## ZnF2 (P42/mnm, rutile, from lattice constants, 298 K)
Measured results
density: 5 g/cm³

## Cu2MnSnSe4 (tetragonal, experimental density)
Measured results
density: 5.4 g/cm³

## PbMnTeO6 (kuranakhite, orthorhombic)
Measured results
density: 6.7 g/cm³

## Sb (gray)
Measured results
density: 6.8 g/cm³

## TlAg2Au3Sb10S10 (criddleite, measured on synthetic material)
Measured results
density: 6.9 g/cm³

## YbOF
Measured results
density: 9.2 g/cm³

## Ca3Si2O4(OH)6 (afwillite, 298 K)
Measured results
density: 2.6 g/cm³

## Fe3Al (DO3)
Measured results
density: 6.7 g/cm³